Task: give the experimental result for ThS2 (Pnma, PbCl2 type, shortest of nine Th-S distances, for Th-S).
Answer: bond length 2.796 Å

Task: give the experimental result for Bi1.8Ce0.2Mo3O12 (powder, ordered defect scheelite, Mo(1)-O(4) bond, for Mo-O).
Answer: bond length 1.78 Å

Task: give the experimental result for MgSiO3 (R-3, ilmenite type, average over octahedron, for Si-O).
Answer: bond length 1.799 Å

Q: What bond length has been measured for CuO (four square-planar neighbours, for Cu-O)?
A: 1.96 Å.

Task: give the experimental result for Ca2CuO3 (along the chains, for Cu-O).
Answer: bond length 1.89 Å

Task: give the experimental result for AlN (P63mc, wurtzite, bond along c, for Al-N, along c).
Answer: bond length 1.917 Å

Q: What bond length has been measured for MgPt(CN)4(H2O)7 (Pt-Pt spacing along chain, for Pt-Pt)?
A: 3.155 Å.

Q: What bond length has been measured for Mg2SiO4 (forsterite, mean over SiO4 tetrahedron, for Si-O)?
A: 1.634 Å.

Q: What bond length has been measured for Zr70Ni10Au20 (amorphous, for Au-Au)?
A: 3.05 Å.

Q: What bond length has been measured for FeSnF6(H2O)6 (R-3, for Sn-F)?
A: 1.945 Å.

Task: give the experimental result for Na2O (for Na-O).
Answer: bond length 2.403 Å

Task: give the experimental result for Cu0.903Zn0.097 (Fm-3m, fcc, average over the disordered alloy).
Answer: bond length 2.58 Å

Q: What bond length has been measured for RbI (for Rb-I, 300 K)?
A: 3.6711 Å.

Q: What bond length has been measured for Ca3Fe2Si3O12 (Ia-3d, andradite garnet, octahedral Y site, natural crystal, for Fe-O)?
A: 2.024 Å.

Q: What bond length has been measured for Co2Al9 (average over Al-Al contacts, for Al-Al)?
A: 2.84 Å.

Q: What bond length has been measured for La0.5Ca0.5Mn0.95Cu0.05O3 (Pnma, powder, orthorhombic perovskite, mean of six octahedral bonds, nominal composition, for Mn-O, 300 K)?
A: 1.9433 Å.

Task: give the experimental result for Ag3SCN(NO3)2 (P-1, shortest Ag-S distance, error about 0.1 A, for Ag-S).
Answer: bond length 2.52 Å

Q: What bond length has been measured for NbN (δ, for Nb-N)?
A: 2.197 Å.

Task: give the experimental result for TiN (Fm-3m, NaCl type, for Ti-N).
Answer: bond length 2.124 Å

Q: What bond length has been measured for TiO2 (α-PbO2 type, orthorhombic, 4 shorter bonds; 2 others at 205 pm, for Ti-O)?
A: 1.91 Å.

Task: give the experimental result for CuSiO3(H2O) (R-3, dioptase, shortest of four Cu-O distances, for Cu-O).
Answer: bond length 1.91 Å

Task: give the experimental result for (H3O)2SO4 (C2/c, S(1)-O(1), for S-O, 83 K).
Answer: bond length 1.459 Å

Task: give the experimental result for K (Im-3m, bcc, for K-K, 300 K).
Answer: bond length 4.62 Å

Task: give the experimental result for Li2CeP2 (hexagonal, shortest, for Li-P).
Answer: bond length 2.44 Å